Ni11As8 (maucherite) | measured | density 7.95 g/cm³